Values from experiment

Experiments find that Mo (mean over range, 273 to 373 K) has a heat capacity of 24.5 J/(mol K).
Experiment gives Fe (room temperature or 0-100 C mean) a heat capacity of 25 J/(mol K).